formula, source, bond length [Å]
"Co2(O2)(NH3)10(SO4)2(H2O)4 (bridging peroxo group, for O-O)", experimental, 1.473
SiS2 (for Si-S), experimental, 2.14
"TiO2 (P42/mnm, rutile, two long apical bonds, for Ti-O)", experimental, 1.98
Cs (for Cs-Cs), experimental, 5.35
"IrO2 (P42/mnm, rutile, 2 nearest O of split shell, for Ir-O)", experimental, 1.969
"PuBi (Fm-3m, NaCl type (B1), for Pu-Bi)", experimental, 3.179
"RuO2 (rutile, for Ru-O)", experimental, 1.98
LaOFeAs (for Fe-Fe), experimental, 2.85
"Y0.4Pr0.6Ba2Cu3O7 (orthorhombic, Y-O(2) bond, shared Y/Pr site, for Y-O)", experimental, 2.4429
"NbO2 (I41/a, low-temperature tetragonal, short distance in Nb-Nb pairs, for Nb-Nb)", experimental, 2.74
"BrF4Sb2F11 (average of four short bonds, for Br-F)", experimental, 1.81
"(NH4)2SO4 (paraelectric, N(1)-H(1), for N-H, 298 K)", experimental, 0.99
"Mn (beta-Mn (A13), for Mn-Mn)", experimental, 2.36
"Tl2CO3 (shorter Tl-O contact, for Tl-O)", experimental, 2.68
"In2O3 (Ia-3, cubic bixbyite, shortest of several In-O distances, for In-O)", experimental, 2.13
"Ca(OH)2 (portlandite, for O-H)", experimental, 0.984
"TiO2 (I41/amd, anatase, shorter of two Ti-O distances, for Ti-O)", experimental, 1.937
"Rb(UO2)(NO3)3 (mean of 14 neighbours, for Rb-O)", experimental, 3.19
"N2H5Cl (solid, for N-N)", experimental, 1.45
"Pu (Fm-3m, δ, high-temperature phase, for Pu-Pu)", experimental, 3.28
"Ba0.98La0.01333TiO3 (Ti-O2 bond, for Ti-O)", experimental, 1.998
"FeNb3S6 (P6322, ordered 2s-NbS2 type, Nb(2) site, shorter of two, for Nb-S)", experimental, 2.46
"Si2N2O (Cmc21, orthorhombic, longest of three Si-N bonds, for Si-N)", experimental, 1.75
"SiO2 (silicalite (monoclinic), average over sites, for Si-O)", experimental, 1.595
"Co (P63/mmc, hcp, for Co-Co, in the basal plane)", experimental, 2.507
"Yb3Fe5O12 (Ia-3d, garnet, tetrahedral site, for Fe-O)", experimental, 1.861
"Cs2As2F10O (As(1) to bridging O, for As-O)", experimental, 1.77
"KI (for K-I, 300 K)", experimental, 3.5331
"SiO2 (Cc, α-tridymite, Si8 site, mean over SiO4 tetrahedron, for Si-O)", experimental, 1.59
"Ni2SiO4 (liebenbergite (olivine), mean of six, M1 site, for Ni-O)", experimental, 2.078
"KNaPt(CN)4(H2O)3 (Pt-Pt spacing along chain, for Pt-Pt)", experimental, 3.26
"NiAs2 (r, pararammelsbergite, for As-As, 298 K)", experimental, 2.46